formula, source, diffusion prefactor D0 [cm²/s]
"GaSb (component II, for Fe, 773 to 923 K)", lab-measured, 500
"Fe (fcc, for Mn)", lab-measured, 0.35